The band gap is 0 eV for LaRhSi, 0 eV for Rh3Y, 0 eV for RhW and 0 eV for LaRh3.